Values from experiment

When RbF (Fm-3m, NaCl structure, 298 K) is measured, the linear thermal expansion coefficient is 34 10⁻⁶/K. When Ti3AlCN is measured, the linear thermal expansion coefficient is 7.5 10⁻⁶/K. Researchers measured MgTi2O5 (pseudobrookite, Cmcm setting, along c, 293 to 793 K) and found that its linear thermal expansion coefficient is 13.2 10⁻⁶/K. When SiC (ceramic, hot-pressed with BeO additive, 298 to 673 K) is measured, the linear thermal expansion coefficient is 3.7 10⁻⁶/K. When Li (Im-3m, bcc) is measured, the linear thermal expansion coefficient is 47 10⁻⁶/K. Researchers measured Pd (Fm-3m, fcc, 273 to 523 K) and found that its linear thermal expansion coefficient is 12.1 10⁻⁶/K. When Pu (Fm-3m, δ, mean over phase range, on heating) is measured, the linear thermal expansion coefficient is -10 10⁻⁶/K. Researchers measured Ti (β, 1173 to 1343 K) and found that its linear thermal expansion coefficient is 12 10⁻⁶/K. Researchers measured Ti (polycrystal, commercially pure, 293 to 373 K) and found that its linear thermal expansion coefficient is 7.6 10⁻⁶/K. Researchers measured LiCl and found that its linear thermal expansion coefficient is 44 10⁻⁶/K. Researchers measured ZrP2O7 (1273 K) and found that its linear thermal expansion coefficient is 5 10⁻⁶/K. When Si3N4 (β, 1000 K) is measured, the linear thermal expansion coefficient is 3 10⁻⁶/K.